- GaAs: heat of fusion (experimental) 88 kJ/mol
- Na2B4O7: heat of fusion (experimental) 77 kJ/mol